Laboratory data

composition & method & defect level below the conduction band [meV] \\
\hline
GaAs (donor on Ga site, ground state, for Ge) & experiment & 6.08 \\